Experimental results

NH4OH (solid) | measured | melting point -77 °C
NbO | measured | melting point 1930 °C
Tl4As2S5 (incongruent, decomposes on fusion) | measured | melting point 278 °C
NH4NO3 (solid) | measured | melting point 165 °C
KAlSi3O8 (feldspar, incongruent, to leucite and liquid) | measured | melting point 1150 °C
VSi2 (hexagonal) | measured | melting point 1670 °C
Cr(NO3)3(H2O)7.5 (monoclinic) | measured | melting point 100 °C
Na5P3O10 (incongruent) | measured | melting point 622 °C
CrO3 | measured | melting point 183 °C
ZrN (Fm-3m, rock-salt (B1)) | measured | melting point 2930 °C
AgAsS2 | measured | melting point 420 °C
NH2OH (solid) | measured | melting point 33 °C
Ta | measured | melting point 2988 °C
Nd2O3 (hexagonal) | measured | melting point 2320 °C
Cr23C6 | measured | melting point 1575 °C
S (monoclinic (β)) | measured | melting point 115.2 °C
SiSCl2 | measured | melting point 74 °C
GdCa4O(BO3)3 (Cm, congruent) | measured | melting point 1480 °C
Pb7Sb8S19 (heteromorphite, incongruent) | measured | melting point 603 °C
Ga4SnSe7 (congruent) | measured | melting point 715 °C
XeOF4 (solid) | measured | melting point -46 °C
TaF5 (monoclinic) | measured | melting point 96.9 °C
MgCu2 | measured | melting point 800 °C
As2O3 | measured | melting point 312 °C
BiF5 | measured | melting point 151.4 °C
MgCl2 (chloromagnesite) | measured | melting point 712 °C
ScF3 | measured | melting point 1515 °C
CaZrO3 | measured | melting point 2343 °C
NaAlSi3O8 | measured | melting point 1107 °C
Ti3Al | measured | melting point 1680 °C
Yb2O3 | measured | melting point 2410 °C
N2H4(H2PO3)2 | measured | melting point 152 °C